- BiTaW2O10 (P-62m): density (experimental) 8300 kg/m³
- Al2O3: density (experimental) 4005 kg/m³
- Al(OH)3 (P-1, nordstrandite, 298 K): density (experimental) 2430 kg/m³
- Nd2Si2O7 (P41, 293 K): density (experimental) 5382 kg/m³
- Ca2Al0.72Fe1.28O5 (Ima2, orthorhombic): density (experimental) 3812 kg/m³
- USi2: density (experimental) 9250 kg/m³
- Cu0.581Ni0.419 (composition converted from weight %, 293.15 K): density (experimental) 8800 kg/m³
- BiFeO3 (R3c): density (experimental) 8310 kg/m³
- (ZrO2)0.97(Y2O3)0.03 (P42/nmc, tetragonal, 298 K): density (experimental) 6080 kg/m³
- Au0.9405Cu0.0595 (293 K): density (experimental) 18840 kg/m³
- La0.7Sr0.3CrO3 (theoretical density from lattice constants, 298 K): density (experimental) 6334 kg/m³
- BaCl2(H2O)2 (293 K): density (experimental) 3090 kg/m³
- Ge (cubic, 293 K): density (experimental) 5350 kg/m³
- Bi (rhombohedral, solid at the melting point, 544 K): density (experimental) 9701 kg/m³
- InP (zincblende, 298 K): density (experimental) 4810 kg/m³
- Sb (298.15 K): density (experimental) 6696 kg/m³